Measured properties

According to lab measurements, ZnF2 (dilute 57Fe impurity in host, for Fe, 4.2 K) has a quadrupole splitting of 3.13 mm/s.
In the laboratory, Y0.85Ca0.15SrBaCu2.49Fe0.01(BO3)0.50O5.50 (P4/mmm, species G, 12% of spectral area, for Fe, 298 K) shows a quadrupole splitting of 1.54 mm/s.
In the laboratory, USn3 (powder, 235U-containing sample, unirradiated, for Sn, 78 K) shows a quadrupole splitting of 1.37 mm/s.
In the laboratory, Fe9O3(Si6O17)(OH)5 (P21/c, deerite, Fe2+-Fe3+ electron exchange, outer doublet; natural sample, minor Mg, Al, for Fe, 295 K) shows a quadrupole splitting of 1.86 mm/s.
In the laboratory, FeGe (powder, hexagonal, for Fe, 360 K) shows a quadrupole splitting of 0.58 mm/s.
According to lab measurements, KFeF4 (amorphous, mean of distribution, vapour-deposited, for Fe, 298 K) has a quadrupole splitting of 0.77 mm/s.
According to lab measurements, BaFe11MnO19 (powder, hexaferrite, 4f1 site, magnetic sextet, for Fe, 300 K) has a quadrupole splitting of 0.18 mm/s.
According to lab measurements, Ge0.17Te0.83 (amorphous, film, mean value, as-sputtered, for Te) has a quadrupole splitting of 8.84 mm/s.
In the laboratory, Fe2Ta (P63/mmc, C14, for Fe, 4.2 K) shows a quadrupole splitting of 0.3 mm/s.
According to lab measurements, Fe2O3 (R-3c, powder, hematite, quadrupole shift 2ε of magnetic sextet, below Morin transition, for Fe, 77 K) has a quadrupole splitting of 0.383 mm/s.
In the laboratory, FeAsS (arsenopyrite, main Fe site with 3S3As ligands, natural sample, for Fe) shows a quadrupole splitting of 1.12 mm/s.
According to lab measurements, GdCo1.4Fe2.6B (6i site, for Fe, 298 K) has a quadrupole splitting of 0.78 mm/s.
According to lab measurements, Fe2F5(H2O)7 (Fe2+ in Fe(OH2)6 octahedra, for Fe, 298 K) has a quadrupole splitting of 3.322 mm/s.
In the laboratory, Gd1.141Fe4B4 (for Fe, 300 K) shows a quadrupole splitting of 0.556 mm/s.
In the laboratory, FeSi (approximate, for Fe, 1000 K) shows a quadrupole splitting of 0.1 mm/s.
In the laboratory, XeF2 (solid, 39.58 keV 129Xe resonance, for Xe, 4.2 K) shows a quadrupole splitting of 39 mm/s.
In the laboratory, FeGa2O4 (Fd-3m, partly inverse spinel, Fe2+ on A sites, for Fe) shows a quadrupole splitting of 1.2 mm/s.
According to lab measurements, XeF4 (solid, for Xe) has a quadrupole splitting of 41.04 mm/s.
According to lab measurements, FeNiCrO4 (spinel, paramagnetic state, Fe3+ mainly on A sites, for Fe, 721 K) has a quadrupole splitting of 0.4 mm/s.
In the laboratory, Cu0.5Co0.5Fe1.99Gd0.01O4 (powder, spinel, A site, magnetic sextet, for Fe, 298 K) shows a quadrupole splitting of 0.0151 mm/s.
In the laboratory, OsP2 (186Os 137.16 keV line, as eQVzz/4 with asymmetry factor, for Os) shows a quadrupole splitting of 3.68 mm/s.
In the laboratory, Zr2Ni (dilute 57Fe probe, uncharged with hydrogen, approximate, for Fe) shows a quadrupole splitting of 0.52 mm/s.
According to lab measurements, Fe9O3(Si6O17)(OH)5 (P21/c, deerite, Fe2+-Fe3+ electron exchange doublet; natural sample, minor Mg, Al, for Fe, 335 K) has a quadrupole splitting of 1.13 mm/s.
According to lab measurements, KFeF3 (for Fe, 112 K) has a quadrupole splitting of 0.01 mm/s.
According to lab measurements, SnCl2 (for Sn, 77 K) has a quadrupole splitting of 0.66 mm/s.
In the laboratory, FeAl2O4 (film, phase assigned in krypton-ion-beam-mixed Fe/Al2O3 interface layer, for Fe) shows a quadrupole splitting of 1.65 mm/s.
In the laboratory, FeF3 (Fd-3m, pyrochlore, paramagnetic state, for Fe) shows a quadrupole splitting of 0.22 mm/s.
According to lab measurements, Lu2Fe14B (8j2 site, for Fe, 298 K) has a quadrupole splitting of 0.31 mm/s.
In the laboratory, Sb2O3 (powder, orthorhombic, given as e2qQ, for Sb, 78 K) shows a quadrupole splitting of 17 mm/s.
In the laboratory, CaFe3Si2O8(OH) (ilvaite, Fe2+ at A site, for Fe, 295 K) shows a quadrupole splitting of 2.12 mm/s.
In the laboratory, Ni0.9Fe0.1Te2 (P-3m1, powder, CdI2 type, for Fe, 150 K) shows a quadrupole splitting of 0.41 mm/s.
In the laboratory, (Y0.70Ca0.30)Sr2Cu2.78Fe0.01(PO4)0.21O6.16 (Pmmm, polycrystal, species B, fivefold pyramidal Cu(1) site, for Fe, 298 K) shows a quadrupole splitting of 1.02 mm/s.